SiO2 (amorphous, 273 to 323 K) was studied experimentally, and its linear thermal expansion coefficient equals 0.44 10⁻⁶/K. Bi (along c, 300 K) was studied experimentally, and its linear thermal expansion coefficient equals 17.2 10⁻⁶/K. Y3Al5O12 (Nd-doped, about 1e20 per cm3) was studied experimentally, and its linear thermal expansion coefficient equals 6.9 10⁻⁶/K. Ni (873 K) was studied experimentally, and its linear thermal expansion coefficient equals 15.5 10⁻⁶/K.